Values from experiment

## CdS (hexagonal, lowest excitonic transition at E0 edge, electrolyte electroreflectance)
Experimental results
optical gap: 2.45 eV

## TiO2 (film, indirect, sputtered at 200 W, anatase or anatase-rutile mixture, Tauc plot)
Experimental results
optical gap: 3.33 eV

## ZnO (film, direct, 1% Al-doped, grown in Ar, vacuum annealed, Tauc plot)
Experimental results
optical gap: 3.32 eV

## Hg0.835Cd0.165Te (n-type, effective donors 4e16 cm-3, Burstein-Moss shifted above fundamental gap, infrared transmission, 150 K)
Experimental results
optical gap: 0.1 eV

## Bi2O3 (film, direct Tauc plot; sputtered at 200 W, annealed at 300 C in air, 1184.3 nm thick, Tauc plot)
Experimental results
optical gap: 2.65 eV

## CdTe (optical transmission edge, 300 K)
Experimental results
optical gap: 1.5 eV

## Si3N4 (amorphous, film, CVD, approximate)
Experimental results
optical gap: 5.3 eV

## BN (film, hexagonal, reported as direct)
Experimental results
optical gap: 6.2 eV